Laboratory data

According to lab measurements, Al72Pd19.5Mn8.5 (icosahedral quasicrystal) has a Poisson's ratio of 0.252.
In the laboratory, Si3N4 (ceramic, commercial dense grade N600) shows a Poisson's ratio of 0.24.
In the laboratory, SiO2 (amorphous, film, thermal oxide) shows a Poisson's ratio of 0.15.
In the laboratory, U (polycrystal, alpha, 298 K) shows a Poisson's ratio of 0.2.
In the laboratory, GeO2 (amorphous, vitreous, 298 K) shows a Poisson's ratio of 0.197.
According to lab measurements, Co (hcp) has a Poisson's ratio of 0.32.
In the laboratory, P (white) shows a Poisson's ratio of 0.335.
In the laboratory, CsI (Pm-3m, CsCl type, Hill average from single-crystal constants, 286 K) shows a Poisson's ratio of 0.255.
In the laboratory, Fe80B20 (amorphous, quenched ribbon, Allied Chemical sample, 298 K) shows a Poisson's ratio of 0.3.
In the laboratory, TiB2 (ceramic, hot pressed, 98.9% TiB2, 1% void fraction) shows a Poisson's ratio of 0.1144.
In the laboratory, Au (Fm-3m, fcc, annealed, 298 K) shows a Poisson's ratio of 0.42.
According to lab measurements, BaO (Fm-3m, rock salt, adiabatic, Hill average of single-crystal constants, 296 K) has a Poisson's ratio of 0.287.
According to lab measurements, (Mg0.92Fe0.072)2SiO4 (olivine, Hill average of single-crystal constants, 298 K) has a Poisson's ratio of 0.246.
In the laboratory, Si (298 K) shows a Poisson's ratio of 0.22.
According to lab measurements, AlN (bulk value) has a Poisson's ratio of 0.3.
In the laboratory, U (polycrystal) shows a Poisson's ratio of 0.252.
In the laboratory, Pd (face-centered cubic) shows a Poisson's ratio of 0.375.
In the laboratory, GaAs (F-43m) shows a Poisson's ratio of 0.25.
According to lab measurements, NdB6 (from elastic constants, c12/(c11+c12), along [100], 200 K) has a Poisson's ratio of 0.134.
According to lab measurements, SiC (ceramic, 97% dense, 293 K) has a Poisson's ratio of 0.16.
In the laboratory, Al2O3 (ceramic, >99% alumina, 293 K) shows a Poisson's ratio of 0.24.
According to lab measurements, Si3N4 (ceramic, β, pressureless sintered, with sintering additives, not fully dense single phase, 298 K) has a Poisson's ratio of 0.281.
According to lab measurements, NaAlSi3O8 (P-1, polycrystal, albite, quasi-isotropic average) has a Poisson's ratio of 0.28.
According to lab measurements, Al6Si2O13 (ceramic, mullite) has a Poisson's ratio of 0.2.
In the laboratory, Ti (purity above 99%, 296 K) shows a Poisson's ratio of 0.37.
According to lab measurements, Au (single crystal or bulk) has a Poisson's ratio of 0.42.
According to lab measurements, MnO (Fm-3m, rock salt, Hill average from single-crystal constants, 296 K) has a Poisson's ratio of 0.299.
According to lab measurements, Ag0.43Pb18Sb1.2Te20 (polycrystal, hot pressed, up to 600 K) has a Poisson's ratio of 0.28.
According to lab measurements, Y3Al5O12 (Ia-3d, garnet, Nd-doped laser crystal) has a Poisson's ratio of 0.23.
In the laboratory, Pu (polycrystal, alpha, 298 K) shows a Poisson's ratio of 0.17.
In the laboratory, Si3N4 (ceramic, sintered, 1673 K) shows a Poisson's ratio of 0.26.
In the laboratory, Ti (hcp) shows a Poisson's ratio of 0.34.